## Sn2.7Mo15Se19 (P63/m, In3Mo15Se19 type, Sn content approximate)
Measured results
unit cell: a = 9.73 Å, c = 19.46 Å

## EuIr2Ge2 (I4/mmm, CeAl2Ga2 type)
Measured results
unit cell: a = 4.172 Å, c = 10.543 Å

## Pt3Zn (Pm-3m, L1_2, below about 800 C)
Measured results
unit cell: a = 3.893 Å

## Sm2S3 (α (orthorhombic))
Measured results
unit cell: a = 7.382 Å, c = 3.974 Å

## Ta0.958Mo0.042 (polycrystal, powder metallurgy wire, annealed at 2600 C)
Measured results
unit cell: a = 3.288 Å

## KYP4O12 (α)
Measured results
unit cell: a = 7.28 Å, b = 8.39 Å, c = 7.95 Å

## Mg6Al2(OH)16CO3(H2O)4 (P63/mmc, manasseite)
Measured results
unit cell: a = 6.12 Å, c = 15.324 Å

## (NH4)16Zn16(B8P24O96) (cubic)
Measured results
unit cell: a = 13.173 Å

## PrLiGe2 (CaLiGe2 type)
Measured results
unit cell: a = 7.813 Å, b = 3.948 Å, c = 10.695 Å

## (NH4)3PO4(H2O)3 (monoclinic)
Measured results
unit cell: a = 6.686 Å, b = 6.218 Å, c = 22.349 Å

## CsPdInF6 (Fd-3m, RbNiCrF6 type)
Measured results
unit cell: a = 10.89 Å

## BaFe2As2 (I4/mmm, tetragonal, 298 K)
Measured results
unit cell: a = 3.96 Å, c = 12.99 Å